Laboratory data

[lab-measured] (NH4)3Fe(CN)6: refractive index = 1.6
[lab-measured] Pb5(CrO4)2(PO4)2(H2O) (P21/m, at 589 nm, embreyite, least principal value): refractive index = 2.2
[lab-measured] Y3Al5O12 (at 1064 nm, garnet, Nd-doped, about 1%): refractive index = 1.8
[lab-measured] TiO2 (film, at 600 nm, substrate at 300 C): refractive index = 2.4
[lab-measured] AlSb (F-43m, zincblende, at photon energy near the band gap): refractive index = 3.4
[lab-measured] Al2O3 (amorphous, film, at 700 nm, anodic oxide film on evaporated Al): refractive index = 1.6
[lab-measured] MgF2 (at 5000 nm, along c): refractive index = 1.3
[lab-measured] Na2HAsO4(H2O)7 (at 671 nm, middle principal value): refractive index = 1.5
[lab-measured] C (Fd-3m, diamond, infrared material): refractive index = 2.4
[lab-measured] B2O3 (amorphous): refractive index = 1.5
[lab-measured] CaAl2Si2O8 (at 589 nm, anorthite, least principal value): refractive index = 1.6
[lab-measured] KCa4B22O32(OH)10Cl(H2O)4 (P1, at 589 nm, volkovskite, greatest principal value): refractive index = 1.6